Values from experiment

- SnO2 (P42/mnm, cassiterite): volume thermal expansion coefficient (measured) 16 10⁻⁶/K
- CaI2 (P-3m1, 293 to 423 K): volume thermal expansion coefficient (measured) 91 10⁻⁶/K
- Pb0.7Bi0.3Ti0.85Zn0.15O3 (tetragonal perovskite, 298 to 773 K): volume thermal expansion coefficient (measured) -6 10⁻⁶/K
- HfO2 (monoclinic): volume thermal expansion coefficient (measured) 21 10⁻⁶/K
- Lu2W0.5Mo2.5O12 (orthorhombic, 473 to 1073 K): volume thermal expansion coefficient (measured) -16.1 10⁻⁶/K
- TiO2 (brookite, 293 to 898 K): volume thermal expansion coefficient (measured) 24.6 10⁻⁶/K
- Mg2SiO4 (Pnma, forsterite, from polynomial fit to measured V(T), 1200 K): volume thermal expansion coefficient (measured) 45.33 10⁻⁶/K
- Al2O3 (300 K): volume thermal expansion coefficient (measured) 16.2 10⁻⁶/K
- Sn (463 K): volume thermal expansion coefficient (measured) 89 10⁻⁶/K
- NaAlSi2O6 (jadeite, P-V-T fit at zero pressure, K'=4 fixed, 300 to 1700 K): volume thermal expansion coefficient (measured) 26 10⁻⁶/K
- Cr2Mo3O12 (P21/c, monoclinic, 298 to 723 K): volume thermal expansion coefficient (measured) 27.9 10⁻⁶/K
- Al2SiO5 (P-1, kyanite, 298 to 1073 K): volume thermal expansion coefficient (measured) 26 10⁻⁶/K